| Crystal | $E_g$ (eV) |
|---|---|
| LaPdSi3 | 0 |
| La5Ge3 | 0 |
| lanthanum antimonide (LaSb) | 0 |
| lanthanum trifluoride | 9.7 |